Measured properties

As measured, NbC (Fm-3m, rock salt (B1), precipitated from metal bath) is found to have a density of 7.8 g/cm³. Co3(AsO4)2(H2O)8 (monoclinic, 288 K) was studied experimentally, and its density equals 3.2 g/cm³. As measured, KAlSi3O8 (adularia, natural, Or90.5Ab8.3An1.2) is found to have a density of 2.6 g/cm³. HgS (cinnabar) was studied experimentally, and its density equals 8.1 g/cm³. Na2Ca(AlSi2O6)4(H2O)16 (faujasite) was studied experimentally, and its density equals 1.9 g/cm³. SiO2 (quartz, specific gravity, rounded) was studied experimentally, and its density equals 2.6 g/cm³. P3N3Cl6 (Pnma, orthorhombic) was studied experimentally, and its density equals 2 g/cm³. W (printed as specific gravity) was studied experimentally, and its density equals 19 g/cm³. As measured, Pd82Si18 (amorphous, 298 K) is found to have a density of 10 g/cm³. Mg(NH4)(PO4)(H2O) (Pmn21, dittmarite, calculated from unit cell) was studied experimentally, and its density equals 2.2 g/cm³. As measured, EuSe (Fm-3m, halite) is found to have a density of 6.5 g/cm³. As measured, Al2SiO5 (sillimanite, specific gravity) is found to have a density of 3.2 g/cm³.